Values from experiment

According to lab measurements, Si (doped with 8e13 cm-3 P, for Mn, 973 K) has a solid solubility of 3e+12 per cm³.
According to lab measurements, Si (maximum, for B) has a solid solubility of 1e+21 per cm³.
According to lab measurements, Si (for P, 1473 K) has a solid solubility of 1.3e+21 per cm³.
According to lab measurements, Si (read from best-fit curve to data, for Al, 973 K) has a solid solubility of 1e+19 per cm³.
According to lab measurements, Si (maximum, for P, 1473 K) has a solid solubility of 1.3e+21 per cm³.
In the laboratory, Si (for Ga, 1373 to 1423 K) shows a solid solubility of 4e+19 per cm³.
According to lab measurements, CdTe (maximum, at maximum Cd pressure, for Ga, 1073 K) has a solid solubility of 1e+20 per cm³.
According to lab measurements, Si (for Co, 1373 K) has a solid solubility of 4e+15 per cm³.
In the laboratory, Si (Si doped with 9e19 B per cm3, equilibrium with liquid phase, for Au, 1373 K) shows a solid solubility of 7e+16 per cm³.
According to lab measurements, Ge (approximate, read from curve, Sb-doped Ge, for Be, 993 K) has a solid solubility of 1e+16 per cm³.
According to lab measurements, SiC (for Sc) has a solid solubility of 3e+17 per cm³.
In the laboratory, InP (film, MOVPE-grown, total Fe concentration, for Fe, 923 K) shows a solid solubility of 1e+17 per cm³.
According to lab measurements, Si (for Cu, 873 K) has a solid solubility of 4.3e+15 per cm³.
According to lab measurements, Si (for B, 1273 K) has a solid solubility of 1.1e+20 per cm³.
According to lab measurements, Si (in solid at the melting point, for C) has a solid solubility of 3.5e+17 per cm³.
According to lab measurements, Si (maximum, for C, 1693 K) has a solid solubility of 5e+17 per cm³.
In the laboratory, Si (interstitial solubility, for Cu, 1373 K) shows a solid solubility of 5e+17 per cm³.
In the laboratory, Si (maximum, equilibrium, for P) shows a solid solubility of 1.5e+21 per cm³.
In the laboratory, Si (for Cu, 1573 K) shows a solid solubility of 1.3e+18 per cm³.
In the laboratory, Si (maximum, for Fe) shows a solid solubility of 1.5e+16 per cm³.
In the laboratory, SiC (solubility limit, for B) shows a solid solubility of 2e+19 per cm³.
According to lab measurements, InAs (for S, 1123 K) has a solid solubility of 5e+20 per cm³.
According to lab measurements, Ge (maximum, for Sb) has a solid solubility of 1.2e+19 per cm³.
In the laboratory, GaAs (maximum, approximate, for Cr) shows a solid solubility of 5e+16 per cm³.
According to lab measurements, Ge (maximum, for Be, 1210 K) has a solid solubility of 4e+16 per cm³.
In the laboratory, Si (maximum, for Ta) shows a solid solubility of 1e+14 per cm³.
In the laboratory, Si (maximum, for Ir, 1523 K) shows a solid solubility of 9e+16 per cm³.
According to lab measurements, Si (maximum, for Bi) has a solid solubility of 8.2e+17 per cm³.
According to lab measurements, Si (for H, 1683 K) has a solid solubility of 7e+15 per cm³.
According to lab measurements, Si (for B) has a solid solubility of 1e+21 per cm³.
In the laboratory, SiC (solubility limit, for As) shows a solid solubility of 5e+16 per cm³.
In the laboratory, SiC (4H, maximum, for Al) shows a solid solubility of 1e+21 per cm³.